Values from experiment

SiO2 (quartz, in the basal plane, 273 K) was studied experimentally, and its thermal conductivity equals 7.23 W/(m K). Ba3MgTa2O9 (perovskite, 473 K) was studied experimentally, and its thermal conductivity equals 4.5 W/(m K). Te (bulk, lattice part, in the basal plane, 300 K) was studied experimentally, and its thermal conductivity equals 1.6 W/(m K). MgO (ceramic, 298 K) was studied experimentally, and its thermal conductivity equals 39 W/(m K). As measured, ZnSb (150 K) is found to have a thermal conductivity of 5.2 W/(m K). As measured, ZnS (F-43m, zincblende, mineral, 273 K) is found to have a thermal conductivity of 26.4 W/(m K). As measured, CoSb3 (skutterudite, undoped, 99.9% dense, 298 K) is found to have a thermal conductivity of 10 W/(m K). TiC (ceramic, 1400 K) was studied experimentally, and its thermal conductivity equals 43 W/(m K). As measured, SiO2 (amorphous, fused silica, 773 K) is found to have a thermal conductivity of 1.6 W/(m K). As measured, Ge (350 K) is found to have a thermal conductivity of 49.5 W/(m K). As measured, ZrB2 is found to have a thermal conductivity of 60 W/(m K). Pt (fcc, 273 to 373 K) was studied experimentally, and its thermal conductivity equals 73 W/(m K). AlN (film, 30 nm thick sputtered film, approximate) was studied experimentally, and its thermal conductivity equals 2.5 W/(m K). U (orthorhombic, 298 K) was studied experimentally, and its thermal conductivity equals 27 W/(m K). BeO (substrate material, 473 K) was studied experimentally, and its thermal conductivity equals 150 W/(m K). Sr1.6K0.4FeMoO6 (perovskite, 1250 K) was studied experimentally, and its thermal conductivity equals 3.1 W/(m K). Co (600 K) was studied experimentally, and its thermal conductivity equals 67.3 W/(m K). Al (773 K) was studied experimentally, and its thermal conductivity equals 222 W/(m K). IrSb3 (Im-3, polycrystal, skutterudite, hot-pressed, 298 K) was studied experimentally, and its thermal conductivity equals 17.7 W/(m K). As measured, Al2O3 (ceramic, commercial substrate grade) is found to have a thermal conductivity of 24 W/(m K). SrY2O4 (Pnma, polycrystal, 98.8% dense, 1200 K) was studied experimentally, and its thermal conductivity equals 3.4 W/(m K). As measured, Er (total, at twice the Debye temperature) is found to have a thermal conductivity of 14 W/(m K). KCr(SO4)2(H2O)12 (alum, 273 K) was studied experimentally, and its thermal conductivity equals 2.1 W/(m K). As measured, Ni (298 K) is found to have a thermal conductivity of 89 W/(m K). ZrO2 (ceramic, 298 K) was studied experimentally, and its thermal conductivity equals 2.1 W/(m K). Rh (800 K) was studied experimentally, and its thermal conductivity equals 127 W/(m K). As measured, Ag (room temperature or 0-100 C mean) is found to have a thermal conductivity of 414 W/(m K). As measured, UO2 (ceramic, sintered, 1600 K) is found to have a thermal conductivity of 2.4 W/(m K). Fe (573 K) was studied experimentally, and its thermal conductivity equals 55 W/(m K). Sb (from fitted correlation, 900 K) was studied experimentally, and its thermal conductivity equals 17.229 W/(m K). Bi (373 K) was studied experimentally, and its thermal conductivity equals 7.5 W/(m K). Bi2Te3 (lattice part, along c) was studied experimentally, and its thermal conductivity equals 1.01 W/(m K).